{"formula": "CeBr3 (P63/m, 298.15 K)", "source": "measured", "formation enthalpy [kJ/mol]": -882.82}
{"formula": "SrMoO4", "source": "measured", "formation enthalpy [kJ/mol]": -1544}
{"formula": "Cu2S (298 K)", "source": "measured", "formation enthalpy [kJ/mol]": -81}
{"formula": "Mg2Pb (Fm-3m, CaF2 type (C1), 298 K)", "source": "measured", "formation enthalpy [kJ/mol]": -50.1}
{"formula": "CaBr2 (298 K)", "source": "measured", "formation enthalpy [kJ/mol]": -683.3}
{"formula": "MnS2 (298 K)", "source": "measured", "formation enthalpy [kJ/mol]": -225.71}
{"formula": "Cr8O21 (298 K)", "source": "measured", "formation enthalpy [kJ/mol]": -4743.6}
{"formula": "Ba(ClO4)2 (hexagonal)", "source": "measured", "formation enthalpy [kJ/mol]": -789}